Experimental results

By experiment, one obtains for CdTe (F-43m, zinc blende, 300 K) a linear thermal expansion coefficient of 4.9 10⁻⁶/K. By experiment, one obtains for (NH4)2FeCl5(H2O) (along b, 298 K) a linear thermal expansion coefficient of 8 10⁻⁶/K. By experiment, one obtains for Bi (along c, 500 K) a linear thermal expansion coefficient of 17.5 10⁻⁶/K. Measurements on Sb (along c, 200 K) yield a linear thermal expansion coefficient of 16.1 10⁻⁶/K. By experiment, one obtains for ZrO2 (ceramic, fully dense) a linear thermal expansion coefficient of 10 10⁻⁶/K. By experiment, one obtains for Cu (polycrystal, electrodeposited, sulfate bath without additives, 293 to 673 K) a linear thermal expansion coefficient of 17.8 10⁻⁶/K. Measurements on NH4H2PO4 (I-42d, in the basal plane) yield a linear thermal expansion coefficient of 27.2 10⁻⁶/K. By experiment, one obtains for Si3N4 (ceramic, hot-pressed, mean over range, 300 to 1260 K) a linear thermal expansion coefficient of 3 10⁻⁶/K. Measurements on AlSb (polycrystal, provisional evaluated values, 200 K) yield a linear thermal expansion coefficient of 3.3 10⁻⁶/K. Measurements on Al2O3 (ceramic, 99% pure, 298 to 973 K) yield a linear thermal expansion coefficient of 7.8 10⁻⁶/K. By experiment, one obtains for KZr2P3O12 (along c, 298 to 1273 K) a linear thermal expansion coefficient of 7.6 10⁻⁶/K. By experiment, one obtains for Pb5(PO4)3Cl (β, monoclinic apatite, along a, 1123 to 1173 K) a linear thermal expansion coefficient of 11.9 10⁻⁶/K. Measurements on Ta (153 K) yield a linear thermal expansion coefficient of 5.92 10⁻⁶/K. Measurements on PrB6 (Pm-3m, CaB6 type) yield a linear thermal expansion coefficient of 7.5 10⁻⁶/K. Measurements on C (Fd-3m, diamond, 194.1 to 273.2 K) yield a linear thermal expansion coefficient of 0.58 10⁻⁶/K. By experiment, one obtains for Al2O3 (ceramic, 99.9% alumina, ivory grade, 298 to 473 K) a linear thermal expansion coefficient of 6.5 10⁻⁶/K. By experiment, one obtains for Al2O3 (R-3c, α, corundum (ruby), ruby, about 0.05% Cr2O3, in the basal plane, 293 to 323 K) a linear thermal expansion coefficient of 5 10⁻⁶/K. Measurements on U (alpha, along b, 273 to 923 K) yield a linear thermal expansion coefficient of -8.6 10⁻⁶/K. By experiment, one obtains for MgAl2O4 (Fd-3m, ceramic, spinel, not stated whether mean up to T, 773 K) a linear thermal expansion coefficient of 7.2 10⁻⁶/K. By experiment, one obtains for CeO2 (Fm-3m, powder, fluorite) a linear thermal expansion coefficient of 12.6 10⁻⁶/K. Measurements on Mo2C (along c) yield a linear thermal expansion coefficient of 9.3 10⁻⁶/K. Measurements on CsH2AsO4 (in the basal plane) yield a linear thermal expansion coefficient of 12 10⁻⁶/K. By experiment, one obtains for Fe (electrolytic iron, 273 to 973 K) a linear thermal expansion coefficient of 15 10⁻⁶/K. Measurements on Si3N4 (P63/m, β) yield a linear thermal expansion coefficient of 2.25 10⁻⁶/K. Measurements on Gd2SiO5 (monoclinic P, along c) yield a linear thermal expansion coefficient of 6.4 10⁻⁶/K. By experiment, one obtains for SiC (α, in the basal plane, 800 K) a linear thermal expansion coefficient of 4.3 10⁻⁶/K. By experiment, one obtains for Mg2SiO4 (ceramic, forsterite, 800 K) a linear thermal expansion coefficient of 11.8 10⁻⁶/K. Measurements on Ti5Si3 (298 K) yield a linear thermal expansion coefficient of 11 10⁻⁶/K. Measurements on Zr (in the basal plane, 298 K) yield a linear thermal expansion coefficient of 5.6 10⁻⁶/K. Measurements on BeAl2O4 (alexandrite, Cr-doped, along c) yield a linear thermal expansion coefficient of 7 10⁻⁶/K. Measurements on Bi2V0.8Ti0.2O5.5 (γ, oxygen-deficient (5.5-δ), 873 to 1073 K) yield a linear thermal expansion coefficient of 9.91 10⁻⁶/K. Measurements on La0.3Sr0.7CoO3 (perovskite, mean value, 640 to 1023 K) yield a linear thermal expansion coefficient of 28.8 10⁻⁶/K.